As measured, BN (h-BN) is found to have a unit cell of a = 2.5 Å, c = 6.66 Å.

As measured, Bi40Fe2O63 (tetragonal) is found to have a unit cell of a = 10.44 Å, c = 13.54 Å.